{"formula": "ZnO", "source": "measured", "spin-orbit splitting of the valence band [eV]": 0.014}
{"formula": "Ge (cubic)", "source": "measured", "spin-orbit splitting of the valence band [eV]": 0.296}
{"formula": "Ga0.6In0.4Sb (polycrystal, 300 K)", "source": "measured", "spin-orbit splitting of the valence band [eV]": 0.74}
{"formula": "GaSb (low temperature)", "source": "measured", "spin-orbit splitting of the valence band [eV]": 0.76}
{"formula": "Si (approximate value)", "source": "measured", "spin-orbit splitting of the valence band [eV]": 0.04}
{"formula": "ZnSiP2 (I-42d, 300 K)", "source": "measured", "spin-orbit splitting of the valence band [eV]": 0.06}
{"formula": "ZnSe", "source": "measured", "spin-orbit splitting of the valence band [eV]": 0.432}
{"formula": "ZnS (F-43m, sphalerite)", "source": "measured", "spin-orbit splitting of the valence band [eV]": 0.07}
{"formula": "Cu2O (approximate value)", "source": "measured", "spin-orbit splitting of the valence band [eV]": 0.12}
{"formula": "CuInSe2 (I-42d, chalcopyrite)", "source": "measured", "spin-orbit splitting of the valence band [eV]": 0.23}
{"formula": "AlSb (298 K)", "source": "measured", "spin-orbit splitting of the valence band [eV]": 0.7}
{"formula": "InP (F-43m, zincblende)", "source": "measured", "spin-orbit splitting of the valence band [eV]": 0.11}
{"formula": "InP", "source": "measured", "spin-orbit splitting of the valence band [eV]": 0.1}
{"formula": "AgInSe2 (I-42d, chalcopyrite, from interband transitions, quasi-cubic model)", "source": "measured", "spin-orbit splitting of the valence band [eV]": 0.3}
{"formula": "Ne (solid)", "source": "measured", "spin-orbit splitting of the valence band [eV]": 0.09}
{"formula": "Si", "source": "measured", "spin-orbit splitting of the valence band [eV]": 0.045}
{"formula": "Ge (approximate value)", "source": "measured", "spin-orbit splitting of the valence band [eV]": 0.3}
{"formula": "GaP (cubic)", "source": "measured", "spin-orbit splitting of the valence band [eV]": 0.08}
{"formula": "Mg2Ge (Fm-3m, CaF2 type)", "source": "measured", "spin-orbit splitting of the valence band [eV]": 0.2}
{"formula": "KCl", "source": "measured", "spin-orbit splitting of the valence band [eV]": 0.1}
{"formula": "CdSe (P63mc, wurtzite)", "source": "measured", "spin-orbit splitting of the valence band [eV]": 0.42}
{"formula": "InAs (F-43m, zinc blende, 1.5 K)", "source": "measured", "spin-orbit splitting of the valence band [eV]": 0.38}
{"formula": "CdS", "source": "measured", "spin-orbit splitting of the valence band [eV]": 0.066}
{"formula": "AlAs (cubic)", "source": "measured", "spin-orbit splitting of the valence band [eV]": 0.28}